Laboratory data

- Fe2O3 (R-3c, at 589 nm, hematite): birefringence (experimental) 0.245
- CaMg(CO3)2 (R-3, at 589 nm, dolomite): birefringence (experimental) 0.185
- ZrSiO4 (I41/amd, zircon, high-type zircon): birefringence (experimental) 0.059
- BaTiO3 (at 632.8 nm, tetragonal): birefringence (experimental) 0.047
- Fe2SiO4 (Pnma, at 589 nm, olivine): birefringence (experimental) 0.051
- LiMn0.2Fe0.8PO4 (Pnma, at 589 nm, triphylite, approximate maximum birefringence): birefringence (experimental) 0.007
- NaAlSi2O6 (jadeite): birefringence (experimental) 0.015
- Cs2Fe(SO4)2(H2O)6 (at 589 nm, monoclinic Tutton's salt): birefringence (experimental) 0.0091
- Tl2Cu(SO4)2(H2O)6 (at 589 nm, monoclinic Tutton's salt): birefringence (experimental) 0.0194
- BeAl2O4 (at 589 nm, chrysoberyl): birefringence (experimental) 0.008
- MnAl2(SO4)4(H2O)22 (at 589 nm, apjohnite): birefringence (experimental) 0.004
- CaMgSi2O6 (at 589 nm, diopside): birefringence (experimental) 0.027
- LiTaO3 (approximate, positive uniaxial): birefringence (experimental) 0.004
- SnO2 (at 589 nm, cassiterite): birefringence (experimental) 0.098
- SiO2 (at 3390 nm, quartz): birefringence (experimental) 0.0065
- KAlSi2O6 (at 589 nm, leucite, tetragonal): birefringence (experimental) 0.001
- CaCO3 (calcite): birefringence (experimental) 0.17
- CdSe (P63mc, wurtzite): birefringence (experimental) 0.019
- Tl2Zn(SeO4)2(H2O)6 (at 589 nm, monoclinic Tutton's salt): birefringence (experimental) 0.0201
- SiO2 (at 589 nm, quartz (rock crystal), trigonal): birefringence (experimental) 0.009
- MgB3O3(OH)5(H2O)5 (inderite): birefringence (experimental) 0.018
- ZnS (P63mc, at 1400 nm, wurtzite): birefringence (experimental) 0.004
- NaAlSi2O6 (at 589 nm, jadeite): birefringence (experimental) 0.013
- KAl3Si3O10(OH)2 (muscovite): birefringence (experimental) 0.039
- KH2PO4 (green light, optically negative): birefringence (experimental) 0.041
- FeCO3 (at 589 nm, siderite): birefringence (experimental) 0.24
- Mg3(OH)6Mg2Al(Si3AlO10)(OH)2 (clinochlore): birefringence (experimental) 0.005
- Sb5O7I (Pc, at 632.8 nm, 2MA (beta), in the a-c plane, 298 K): birefringence (experimental) 0.035
- AgGaGe5Se12 (Fdd2, at 1064.2 nm, n_a - n_c, biaxial): birefringence (experimental) 0.149
- KAlSi3O8 (sanidine): birefringence (experimental) 0.005
- MnAl2Si2O6(OH)4 (at 589 nm, carpholite): birefringence (experimental) 0.022
- PbCO3 (Pnma, at 589 nm, cerussite): birefringence (experimental) 0.274